- RbI (Fm-3m, rock-salt): unit cell (lab-measured) a = 7.33 Å
- PtSi (MnP type): unit cell (lab-measured) a = 5.93 Å, b = 5.59 Å, c = 3.6 Å
- Ca0.6Na0.4Al1.6Si2.4O8 (labradorite): unit cell (lab-measured) a = 8.15 Å, b = 12.84 Å
- EuFeO3: unit cell (lab-measured) a = 5.37 Å, b = 5.61 Å, c = 7.69 Å
- MoC (γ hexagonal (B_h)): unit cell (lab-measured) a = 2.9 Å, c = 2.81 Å
- Ca3Pd2 (hR45): unit cell (lab-measured) a = 8.94 Å, c = 16.9 Å
- Be3Al2Si6O18 (P6/mcc, beryl): unit cell (lab-measured) a = 9.19 Å, c = 9.19 Å
- TmMn1.5Ni3.5 (F-43m, AuBe5 type): unit cell (lab-measured) a = 6.96 Å
- Ba2MnReO6 (Fm-3m, powder, ordered perovskite): unit cell (lab-measured) a = 8.17 Å
- Ti0.99957O0.00043 (P63/mmc, α (cph), dilute O solid solution, 294 K): unit cell (lab-measured) a = 2.95 Å, c = 4.68 Å
- CeOBiS2: unit cell (lab-measured) c = 13.57 Å
- PrBi (Fm-3m, B1 (rock salt)): unit cell (lab-measured) a = 6.47 Å
- K2Th(MoO4)3 (monoclinically distorted scheelite, cell with beta 105.80 deg): unit cell (lab-measured) a = 17.63 Å, b = 12.13 Å, c = 5.36 Å
- Na7Ca(Al6Si6O24)(S5)Cl (bystrite): unit cell (lab-measured) a = 12.86 Å
- ZnNNi3 (Pm-3m, cubic anti-perovskite): unit cell (lab-measured) a = 3.76 Å
- Ga2Se3: unit cell (lab-measured) a = 5.41 Å
- SiO2 (P6422, high-quartz, high-temperature form): unit cell (lab-measured) a = 5.02 Å, c = 5.48 Å
- K2((UO2)3O2(OH)3)2(H2O)7 (compreignacite): unit cell (lab-measured) a = 14.86 Å, b = 7.17 Å, c = 12.19 Å
- Ca(UO2)4(SO4)2(OH)6(H2O)6 (rabejacite): unit cell (lab-measured) a = 8.73 Å, b = 17.09 Å, c = 15.72 Å
- LuGaO3 (orthorhombic): unit cell (lab-measured) a = 5.19 Å, b = 5.5 Å, c = 7.48 Å
- Ca8BiNa(PO4)6F2 (P63/m, apatite): unit cell (lab-measured) a = 9.4 Å, c = 6.91 Å
- Cs0.7Mn0.7Ti1.3O4 (orthorhombic, isotypic with Rb0.75Mn0.75Ti1.25O4): unit cell (lab-measured) a = 3.92 Å, b = 16.85 Å, c = 2.93 Å
- K2Ca(CO3)2 (R-3m, bütschliite): unit cell (lab-measured) a = 5.38 Å, c = 18.16 Å
- ZrMn2 (hexagonal): unit cell (lab-measured) a = 5.04 Å, c = 8.24 Å
- GdB6 (polycrystal): unit cell (lab-measured) a = 4.11 Å
- VAl3 (I4/mmm, D0_22, enlarged cell, a is sqrt2 times conventional): unit cell (lab-measured) a = 5.34 Å
- Ti2Cu (I4/mmm, MoSi2 type): unit cell (lab-measured) a = 2.94 Å
- Cs2CrCl4 (I4/mmm, K2MgF4 type): unit cell (lab-measured) a = 5.21 Å, c = 16.46 Å
- AuSn (P63/mmc, powder, NiAs (B8) type): unit cell (lab-measured) a = 4.32 Å, c = 5.52 Å
- RbAl(SO4)2 (hexagonal): unit cell (lab-measured) a = 4.75 Å, c = 8.31 Å
- PbBi2S4 (galenobismutite, orthorhombic): unit cell (lab-measured) a = 11.81 Å
- CuGd3SiS7 (hexagonal): unit cell (lab-measured) a = 9.95 Å